{"formula": "SiO2 (amorphous, mean up to 1100 C)", "source": "experimental", "linear thermal expansion coefficient [10⁻⁶/K]": 0.42}
{"formula": "ZrScMo2VO12 (orthorhombic, Pbcn setting, along a)", "source": "experimental", "linear thermal expansion coefficient [10⁻⁶/K]": 5.93}
{"formula": "Al2O3 (ceramic, 99.6% alumina)", "source": "experimental", "linear thermal expansion coefficient [10⁻⁶/K]": 6.3}
{"formula": "Pu (γ, along b, 483 to 583 K)", "source": "experimental", "linear thermal expansion coefficient [10⁻⁶/K]": 39.5}
{"formula": "Pt (293 to 1273 K)", "source": "experimental", "linear thermal expansion coefficient [10⁻⁶/K]": 10.1}
{"formula": "Ir (273 to 373 K)", "source": "experimental", "linear thermal expansion coefficient [10⁻⁶/K]": 6.66}
{"formula": "BeO (ceramic, sintered, bulk density 2.8 g/cm3, 298 to 573 K)", "source": "experimental", "linear thermal expansion coefficient [10⁻⁶/K]": 6.8}
{"formula": "CaAl4O7 (monoclinic, 273 to 1123 K)", "source": "experimental", "linear thermal expansion coefficient [10⁻⁶/K]": 5}
{"formula": "ZnS (β, cubic)", "source": "experimental", "linear thermal expansion coefficient [10⁻⁶/K]": 6.12}
{"formula": "Pu (α)", "source": "experimental", "linear thermal expansion coefficient [10⁻⁶/K]": 59}
{"formula": "Ni3Nb (1173 K)", "source": "experimental", "linear thermal expansion coefficient [10⁻⁶/K]": 18.6}
{"formula": "GaN (300 K)", "source": "experimental", "linear thermal expansion coefficient [10⁻⁶/K]": 5.1}